{"formula": "S4N4FeCl3 (β)", "source": "experimental", "monoclinic angle β [°]": 95.02}
{"formula": "Al13Co4 (τ4-Al13Co4, monoclinic, nanodomains intergrown with τ2 phase)", "source": "experimental", "monoclinic angle β [°]": 108}
{"formula": "Ca2Al4Si12O32(H2O)10 (powder, goosecreekite)", "source": "experimental", "monoclinic angle β [°]": 105.71}
{"formula": "Tl5.6As15S25.3 (imhofite, subcell)", "source": "experimental", "monoclinic angle β [°]": 108.3}
{"formula": "AsS (pararealgar)", "source": "experimental", "monoclinic angle β [°]": 97.06}
{"formula": "Cu1.12Ag0.81Pb0.27Bi5.35S9 (makovickyite)", "source": "experimental", "monoclinic angle β [°]": 99.397}
{"formula": "Eu4B4O11F2 (Gd4B4O11F2 type)", "source": "experimental", "monoclinic angle β [°]": 91.2}
{"formula": "KPO3 (monoclinic)", "source": "experimental", "monoclinic angle β [°]": 101.09}
{"formula": "CaAl2Si6O16(H2O)4 (yugawaralite)", "source": "experimental", "monoclinic angle β [°]": 111.5}
{"formula": "Te(OH)6(Rb2H2P2O7)2 (P21/n setting)", "source": "experimental", "monoclinic angle β [°]": 114.12}
{"formula": "NiCl2(H2O)6 (CoCl2·6H2O type, monoclinic)", "source": "experimental", "monoclinic angle β [°]": 122.17}
{"formula": "GeS2 (GeS2(h), monoclinic)", "source": "experimental", "monoclinic angle β [°]": 90.88}